NdCr2Al20 (Fd-3m, CeCr2Al20 type, fit above 200 K, along [110]) by measurement -> Curie-Weiss temperature -69 K